Experimental results

Task: give the experimental result for AuSn (P63/mmc, NiAs type).
Answer: unit cell a = 4.32 Å